Measured properties

composition & method & Vickers hardness [kgf/mm²] \\
\hline
U (polycrystal, γ, 1100 K) & experiment & 1 \\
ZrO2 (polycrystal, arc-melted, 50 g load) & experiment & 666 \\
KCl (Fm-3m, NaCl type) & experiment & 13 \\
SiC (ceramic, engineering ceramic, density 3100 kg/m3, 298 K) & experiment & 2800 \\